{"formula": "MgF2 (sellaite, 298.15 K)", "source": "lab-measured", "formation enthalpy [kJ/mol]": -1102}
{"formula": "CsH", "source": "lab-measured", "formation enthalpy [kJ/mol]": -55}
{"formula": "PdSi (298 K)", "source": "lab-measured", "formation enthalpy [kJ/mol]": -57.7}
{"formula": "RbO2", "source": "lab-measured", "formation enthalpy [kJ/mol]": -287.9}
{"formula": "Na0.96Al0.96Si2.04O6(H2O) (analcime, 298 K)", "source": "lab-measured", "formation enthalpy [kJ/mol]": -3282.3}
{"formula": "MnHAsO4 (298.15 K)", "source": "lab-measured", "formation enthalpy [kJ/mol]": -1102.5}
{"formula": "NiS (298 K)", "source": "lab-measured", "formation enthalpy [kJ/mol]": -94.14}
{"formula": "CeCl3(NH3)20", "source": "lab-measured", "formation enthalpy [kJ/mol]": -2722}
{"formula": "AmOCl (298 K)", "source": "lab-measured", "formation enthalpy [kJ/mol]": -949.8}
{"formula": "Ca(NH2)2 (298.15 K)", "source": "lab-measured", "formation enthalpy [kJ/mol]": -383.2}
{"formula": "CaSO4 (anhydrous, 298 K)", "source": "lab-measured", "formation enthalpy [kJ/mol]": -1434.5}
{"formula": "GeO2", "source": "lab-measured", "formation enthalpy [kJ/mol]": -535}
{"formula": "SrS (298 K)", "source": "lab-measured", "formation enthalpy [kJ/mol]": -473}
{"formula": "C60 (fullerene, 298 K)", "source": "lab-measured", "formation enthalpy [kJ/mol]": 2327}
{"formula": "V3B4 (298 K)", "source": "lab-measured", "formation enthalpy [kJ/mol]": -486.6}
{"formula": "Al(OH)3 (gibbsite, 298 K)", "source": "lab-measured", "formation enthalpy [kJ/mol]": -1293.3}
{"formula": "Ca3Al2(SiO4)3 (Ia-3d, garnet (grossular), 298.15 K)", "source": "lab-measured", "formation enthalpy [kJ/mol]": -6643.1}
{"formula": "PbO (powder, yellow, 298.15 K)", "source": "lab-measured", "formation enthalpy [kJ/mol]": -218.06}
{"formula": "Ho2O3 (Ia-3, C-type, 298 K)", "source": "lab-measured", "formation enthalpy [kJ/mol]": -1880.7}
{"formula": "SnBr4 (298 K)", "source": "lab-measured", "formation enthalpy [kJ/mol]": -406.1}
{"formula": "MgTiO3 (geikelite, 298.15 K)", "source": "lab-measured", "formation enthalpy [kJ/mol]": -1572.8}
{"formula": "Ca3(PO4)2 (β, 298 K)", "source": "lab-measured", "formation enthalpy [kJ/mol]": -4120.8}
{"formula": "ZnCl2 (tetragonal, 298 K)", "source": "lab-measured", "formation enthalpy [kJ/mol]": -415.1}
{"formula": "SiC (α, 298 K)", "source": "lab-measured", "formation enthalpy [kJ/mol]": -66.1}
{"formula": "Fe0.90S (pyrrhotite, 298.15 K)", "source": "lab-measured", "formation enthalpy [kJ/mol]": -97.6}
{"formula": "RbBr (Fm-3m, NaCl type)", "source": "lab-measured", "formation enthalpy [kJ/mol]": -395}
{"formula": "MoO2Br2 (298 K)", "source": "lab-measured", "formation enthalpy [kJ/mol]": -641}
{"formula": "AgP3 (298 K)", "source": "lab-measured", "formation enthalpy [kJ/mol]": -65.6}
{"formula": "Al2SiO5 (Pnma, sillimanite, assessed for consistency with phase equilibria, 298 K)", "source": "lab-measured", "formation enthalpy [kJ/mol]": -2586.1}
{"formula": "Mn3O4 (I41/amd, hausmannite, 298 K)", "source": "lab-measured", "formation enthalpy [kJ/mol]": -1387.8}
{"formula": "BaSO4 (298 K)", "source": "lab-measured", "formation enthalpy [kJ/mol]": -1446}
{"formula": "CoPt (ordered)", "source": "lab-measured", "formation enthalpy [kJ/mol]": -26.8}